Measured properties

By experiment, one obtains for MgSiO3 (clinoenstatite, mean, bridging O (Si-O-Si), for Si-O) a bond length of 1.65 Å. By experiment, one obtains for MnSO4 (orthorhombic, 2 shorter bonds of distorted MnO6 octahedron, for Mn-O) a bond length of 2.11 Å. By experiment, one obtains for Rb2Cr2O7 (P-1, triclinic, shortest terminal Cr-O bond, for Cr-O) a bond length of 1.594 Å. Measurements on Fe2GeS4 (mean M-X distance, for Fe-S) yield a bond length of 2.534 Å. Measurements on CaAl2Si2O7(OH)2(H2O) (Cmcm, lawsonite, mean, tetrahedron, for Si-O) yield a bond length of 1.633 Å. Measurements on Dy2(SO4)3(H2O)8 (to O(9), shortest of eight Dy-O, for Dy-O) yield a bond length of 2.296 Å. Measurements on SrTiO3 (Pm-3m, cubic perovskite, for Ti-O) yield a bond length of 1.953 Å. By experiment, one obtains for NbAs (for Nb-As) a bond length of 2.62 Å. By experiment, one obtains for Cr3B4 (along double B chain, for B-B) a bond length of 1.74 Å. Measurements on V7S8 (P3221, eliopoulosite, mean for V1 site, natural sample with minor Ni, Fe, for V-S) yield a bond length of 2.413 Å. By experiment, one obtains for Pd16S7 (I-43m, vasilite, shortest Pd-S distance, Pd1 site, for Pd-S) a bond length of 2.27 Å. Measurements on Er2Ge2O7 (P41212, shortest listed, Er-O(2), for Er-O) yield a bond length of 2.196 Å.